Laboratory data

formula & method & vacancy formation energy [kJ/mol] \\
\hline
Ar (solid, from isobaric specific heat) & experiment & 5.3 \\
Fe0.53Al0.47 (Pm-3m, B2, activation enthalpy) & experiment & 74 \\